Ce0.85Sm0.15O1.925 (ceramic, 298 to 1273 K) | lab-measured | linear thermal expansion coefficient 12.7 10⁻⁶/K
YB6 (293 to 1073 K) | lab-measured | linear thermal expansion coefficient 6.2 10⁻⁶/K
LaAlO3 (indicative value) | lab-measured | linear thermal expansion coefficient 10 10⁻⁶/K
Se (along a, 350 K) | lab-measured | linear thermal expansion coefficient 77 10⁻⁶/K
PuO2 (Fm-3m, fluorite) | lab-measured | linear thermal expansion coefficient 9.3 10⁻⁶/K
InP | lab-measured | linear thermal expansion coefficient 4.9 10⁻⁶/K
BP (293 K) | lab-measured | linear thermal expansion coefficient 2.9 10⁻⁶/K
Nd0.5Sr0.5MnO3 (perovskite) | lab-measured | linear thermal expansion coefficient 12.3 10⁻⁶/K